Experimental results

composition	core-level binding energy (measured) [eV]
Pr (4d5/2, for Pr)	115